Experimental results

| formula | Curie temperature [K], lab-measured |
|---|---|
| Ba0.84Sr1.16FeMoO6 | 399 |
| UCoSn (P-62m, ZrNiAl type) | 80 |